Measured properties

## Ca5(PO4)3(OH) (film, hydroxyapatite, flame-sprayed coating on Ti, plan section)
Measured results
nanoindentation hardness: 7 GPa

## C0.60H0.40 (amorphous, film, cathode-mounted plasma-deposited a-C:H)
Measured results
nanoindentation hardness: 5.29 GPa